Reported measurements

Pb2(UO2)(TeO3)3 (P21/n setting) by measurement -> monoclinic angle β 91 °
Te(OH)6(K3P3O9)(H2O)2 by measurement -> monoclinic angle β 107 °
Nb6Se20Br6 by measurement -> monoclinic angle β 90 °
Na8Eu2(Si2Se6)2 (monoclinic) by measurement -> monoclinic angle β 107 °
Er2Co3Ge5 (Lu2Co3Si5 type) by measurement -> monoclinic angle β 92 °
EuIn4 by measurement -> monoclinic angle β 115 °
Sr9Ga(PO4)7 by measurement -> monoclinic angle β 133 °
RbVBP2O8(OH) (monoclinic) by measurement -> monoclinic angle β 102 °